Experimental results

- Cu (Fm-3m, fcc, heat of atomization): cohesive energy (experimental) 339 kJ/mol
- Ne (solid, sublimation enthalpy at 0 K): cohesive energy (experimental) 1.92 kJ/mol
- Ag (atomisation enthalpy at 298 K, 298 K): cohesive energy (experimental) 285 kJ/mol
- Na (enthalpy of atomization at 298 K, 298 K): cohesive energy (experimental) 109 kJ/mol
- Zr (heat of sublimation): cohesive energy (experimental) 599 kJ/mol
- Rh (sublimation enthalpy): cohesive energy (experimental) 557.3 kJ/mol
- ZnO (enthalpy of atomisation at 298.15 K, 298.15 K): cohesive energy (experimental) 728.18 kJ/mol
- Ni (Fm-3m, fcc, standard enthalpy of atomization, 298 K): cohesive energy (experimental) 430 kJ/mol
- Li (standard sublimation enthalpy): cohesive energy (experimental) 155.2 kJ/mol
- Ni (sublimation enthalpy, standard state): cohesive energy (experimental) 431 kJ/mol
- Ga (heat of atomization at 298 K, 298 K): cohesive energy (experimental) 272 kJ/mol
- Li (sublimation enthalpy at 25 C, 298 K): cohesive energy (experimental) 155.1 kJ/mol
- Zr (enthalpy of atomization): cohesive energy (experimental) 611 kJ/mol
- Rb (Im-3m, bcc, sublimation enthalpy): cohesive energy (experimental) 86 kJ/mol
- Np (enthalpy of atomisation): cohesive energy (experimental) 464.8 kJ/mol
- Cs (atomisation enthalpy): cohesive energy (experimental) 76 kJ/mol
- Tm (enthalpy of formation of the atomic gas at 298 K, 298.15 K): cohesive energy (experimental) 232.2 kJ/mol
- PbCrO4 (298 K): cohesive energy (experimental) 2519.2 kJ/mol
- Pd (standard atomisation enthalpy at 298 K, 298 K): cohesive energy (experimental) 377 kJ/mol
- Hf (P63/mmc, hcp, standard enthalpy of atomization, 298 K): cohesive energy (experimental) 619 kJ/mol
- NdSe (atomisation enthalpy extrapolated to 0 K, 0 K): cohesive energy (experimental) 971 kJ/mol
- Ta (Im-3m, bcc, standard enthalpy of atomization, 298 K): cohesive energy (experimental) 782 kJ/mol
- AgCl (enthalpy of atomisation at 298 K, 298 K): cohesive energy (experimental) 533.3 kJ/mol
- Na (atomisation enthalpy at 298 K, 298 K): cohesive energy (experimental) 109 kJ/mol
- Li (enthalpy of sublimation): cohesive energy (experimental) 161 kJ/mol
- La (sublimation enthalpy): cohesive energy (experimental) 431 kJ/mol
- Cr (atomisation enthalpy at 298.15 K, 298.15 K): cohesive energy (experimental) 397 kJ/mol
- Re (sublimation enthalpy): cohesive energy (experimental) 778 kJ/mol
- Sr (enthalpy of atomisation at 298 K, 298 K): cohesive energy (experimental) 163.6 kJ/mol
- Tl (atomization enthalpy at 298 K, 298 K): cohesive energy (experimental) 182 kJ/mol
- Ru (enthalpy of sublimation at 25 C, 298 K): cohesive energy (experimental) 670 kJ/mol
- Re (heat of sublimation at 25 C, 298 K): cohesive energy (experimental) 779.2 kJ/mol